{"formula": "Ca3Al2O6", "source": "lab-measured", "density [g/cm³]": 3}
{"formula": "CdSiP2 (I-42d, chalcopyrite)", "source": "lab-measured", "density [g/cm³]": 4}
{"formula": "ZnV2O6 (C2)", "source": "lab-measured", "density [g/cm³]": 4.4}
{"formula": "Si (Fd-3m, diamond cubic, 293 K)", "source": "lab-measured", "density [g/cm³]": 2.3}
{"formula": "Na (78 K)", "source": "lab-measured", "density [g/cm³]": 1}
{"formula": "Ir (Fm-3m, fcc)", "source": "lab-measured", "density [g/cm³]": 23}
{"formula": "BP (cubic, 298 K)", "source": "lab-measured", "density [g/cm³]": 2.9}
{"formula": "Mg1.8544Fe0.1456SiO4 (olivine)", "source": "lab-measured", "density [g/cm³]": 3.3}
{"formula": "Mg5Al2(OH)12Cl4 (koenenite)", "source": "lab-measured", "density [g/cm³]": 2}
{"formula": "Ti5Si3 (P63/mcm, D8_8)", "source": "lab-measured", "density [g/cm³]": 4.4}
{"formula": "PbFe4O7 (P312, plumboferrite)", "source": "lab-measured", "density [g/cm³]": 6.1}
{"formula": "ZnO (P63mc, zincite, from specific gravity)", "source": "lab-measured", "density [g/cm³]": 5.7}
{"formula": "BN (cubic)", "source": "lab-measured", "density [g/cm³]": 3.5}
{"formula": "U3Bi4 (body-centred cubic)", "source": "lab-measured", "density [g/cm³]": 13}
{"formula": "Sn9.52Bi10.96Se26 (monoclinic, calculated from X-ray cell)", "source": "lab-measured", "density [g/cm³]": 6.8}
{"formula": "LiMn2O4", "source": "lab-measured", "density [g/cm³]": 4.2}
{"formula": "BaFe2Al2(PO4)3(OH)3 (P-1, kulanite, calculated from X-ray cell)", "source": "lab-measured", "density [g/cm³]": 3.9}
{"formula": "Na2BeF4", "source": "lab-measured", "density [g/cm³]": 2.5}
{"formula": "SiO2 (β-tridymite (hexagonal), at the transition temperature)", "source": "lab-measured", "density [g/cm³]": 2.2}
{"formula": "PbBr2 (orthorhombic, 298 K)", "source": "lab-measured", "density [g/cm³]": 6.7}
{"formula": "Ti (commercially pure, as cast, 298 K)", "source": "lab-measured", "density [g/cm³]": 4.5}
{"formula": "H2O2 (solid, solid, given as specific gravity)", "source": "lab-measured", "density [g/cm³]": 1.7}
{"formula": "BaCeF6 (hexagonal, X-ray density)", "source": "lab-measured", "density [g/cm³]": 5.6}
{"formula": "RbCl (Fm-3m, rock salt, X-ray density, 298 K)", "source": "lab-measured", "density [g/cm³]": 2.8}
{"formula": "NdGaSb2 (tetragonal, calculated from X-ray cell)", "source": "lab-measured", "density [g/cm³]": 7.2}
{"formula": "MgAl2O4 (ceramic, spinel, true density)", "source": "lab-measured", "density [g/cm³]": 3.6}
{"formula": "Ca3Si2O7(H2O)3 (afwillite)", "source": "lab-measured", "density [g/cm³]": 2.6}
{"formula": "GeI4 (288 to 298 K)", "source": "lab-measured", "density [g/cm³]": 4.3}
{"formula": "RhAs2 (P21/c, arsenopyrite, 298 K)", "source": "lab-measured", "density [g/cm³]": 8.1}
{"formula": "Zn(ReO4)2", "source": "lab-measured", "density [g/cm³]": 5.5}
{"formula": "Ni (cubic, 298 K)", "source": "lab-measured", "density [g/cm³]": 8.9}
{"formula": "Mn (293 K)", "source": "lab-measured", "density [g/cm³]": 7.3}